Experimental results

composition & method & refractive index \\
\hline
PbSO4 (at 589 nm, anglesite, single value) & experiment & 1.88 \\
H4Ca(PO4)2(H2O)1 (at 589 nm, greatest principal value) & experiment & 1.529 \\
Pb(Zn0.3333Nb0.6667)0.88Ti0.12O3 (tetragonal 4mm, in the basal plane) & experiment & 2.46 \\
TiO2 (P42/mnm, powder, rutile, filler pigment) & experiment & 2.8 \\